formula	heat capacity (lab-measured) [cal/(mol K)]
PbSiO3 (crystalline, 298 K)	21.52
Al2Se3 (298 K)	28.195
NiCO3 (298 K)	21.454
Na5P3O10 (form I, quenched, 298 K)	78.16
MnSi (293 K)	10.99
SrCO3 (281 to 371 K)	21.8
CuSO4(H2O)5	68
NiWO4	29.1
LaCl3 (298.15 K)	23.43
Pr (Solid I, 298 K)	6.45
Ti2O3 (298 K)	23.27
Fe4N (α, 298 K)	29.273
Nb (Im-3m, A2, 298 K)	5.95
Ga (288.6 to 297.4 K)	6.4
Ni3S2 (293 K)	28.12
NiSO4(H2O)6 (291 to 325 K)	82